| composition | unit cell, lab-measured |
|---|---|
| MnO (Fm-3m, NaCl type, chemical cell, above Neel temperature) | a = 4.43 Å |
| Fe3Sb2 (P63/mmc, NiAs type) | a = 4.123 Å, c = 5.168 Å |
| NaNbO3 (cubic perovskite, 913 K) | a = 3.942 Å |
| La2O3 (Ia-3, C-rare earth (bixbyite), not the stable form) | a = 11.4 Å |